composition, source, Néel temperature [K]
"TbNiGe2 (Cmcm, CeNiSi2 type)", experimental, 42
RbFeCl3 (three-dimensional ordering of chain compound), experimental, 2.5
"AlCr2 (I4/mmm, β)", experimental, 598
Pr6Fe13Si (I4/mcm), experimental, 380
TmCrO3 (perovskite), experimental, 124
FeCO3, experimental, 38
"KMnF4 (powder, weak ferromagnetism below TN)", experimental, 6
"MnSe (Fm-3m, B1, with thermal hysteresis)", experimental, 140